Measurements on NaBr (extrinsic, low-temperature region, for Na) yield an activation energy of ionic conduction of 0.86 eV.
By experiment, one obtains for H2Sb4O11(H2O)3 (proton conduction, hydrated, for H) an activation energy of ionic conduction of 0.42 eV.